Laboratory data

Mo (bcc, for Mo) by measurement -> activation energy of diffusion 461 kJ/mol
Na (for Na, 349 to 371 K) by measurement -> activation energy of diffusion 41.5 kJ/mol
Th (Im-3m, β, bcc (A2), for Th) by measurement -> activation energy of diffusion 230 kJ/mol
SiO2 (amorphous, water diffusion traced by deuterium, annealed in heavy water vapour at 355 mbar, for D2O) by measurement -> activation energy of diffusion 88 kJ/mol
Zr (polycrystal, for Fe, 1218 to 1518 K) by measurement -> activation energy of diffusion 117.1 kJ/mol
SiO2 (amorphous, vitreous, molecular diffusion, for D = D0 T exp(-Q/RT), for Ar) by measurement -> activation energy of diffusion 111 kJ/mol
(NH4)3PMo12O40 (4.35 um particles, for Cs) by measurement -> activation energy of diffusion 47.2 kJ/mol
Cu (for Sn, 973 to 1348 K) by measurement -> activation energy of diffusion 187.6 kJ/mol